In the laboratory, Ga shows an elastic constant C22 of 91.56 GPa. In the laboratory, Al2SiO5 (sillimanite) shows an elastic constant C22 of 231.9 GPa. In the laboratory, CaSO4 (orthorhombic, 298 K) shows an elastic constant C22 of 185.45 GPa. According to lab measurements, CaSO4 (anhydrite) has an elastic constant C22 of 185 GPa. In the laboratory, Al4SiO8 (mullite, 298 K) shows an elastic constant C22 of 234.9 GPa. In the laboratory, NH4LiSO4 (II, 285.15 K) shows an elastic constant C22 of 44.31 GPa. According to lab measurements, MgSiO3 (perovskite, orthorhombic, adiabatic, 298 K) has an elastic constant C22 of 525 GPa. In the laboratory, BaSO4 (barite, 298 K) shows an elastic constant C22 of 78.42 GPa.